[measured] Ni2SiO4 (olivine, 298 K): elastic constant C11 = 340 GPa
[measured] Ba2NaNb5O15: elastic constant C11 = 239 GPa
[measured] CsI (Pm-3m, CsCl structure, adiabatic, 298 K): elastic constant C11 = 24.6 GPa
[measured] PbS (298 K): elastic constant C11 = 113.9 GPa
[measured] Ir (adiabatic, 298 K): elastic constant C11 = 600 GPa
[measured] Mg2Si (300 K): elastic constant C11 = 121 GPa
[measured] NaCl (Fm-3m, halite, 800 K): elastic constant C11 = 29.72 GPa
[measured] Al4SiO8 (mullite, rounded value, 298 K): elastic constant C11 = 290 GPa
[measured] CdTe (77 K): elastic constant C11 = 55.7 GPa
[measured] Er (P63/mmc, hcp): elastic constant C11 = 84.1 GPa
[measured] Ni (fcc): elastic constant C11 = 245 GPa
[measured] Fe (Im-3m, bcc, 298 K): elastic constant C11 = 228 GPa
[measured] FeS2 (pyrite, 473 K): elastic constant C11 = 379.4 GPa
[measured] KH2AsO4 (tetragonal, 293 K): elastic constant C11 = 64.82 GPa
[measured] Cu (523 K): elastic constant C11 = 162.68 GPa
[measured] Se (trigonal, 298 K): elastic constant C11 = 19.8 GPa
[measured] Ge: elastic constant C11 = 133 GPa
[measured] Al2O3 (R-3c, corundum, 600 K): elastic constant C11 = 486 GPa
[measured] Mg (298 K): elastic constant C11 = 59.4 GPa
[measured] PbF2 (cubic, 298 K): elastic constant C11 = 96.37 GPa
[measured] RbI (cubic, 300 K): elastic constant C11 = 25.57 GPa
[measured] NH4H2PO4: elastic constant C11 = 67.3 GPa
[measured] CsCl (Pm-3m, CsCl type, 298 K): elastic constant C11 = 36.64 GPa
[measured] Cr2O3 (eskolaite, 298 K): elastic constant C11 = 374 GPa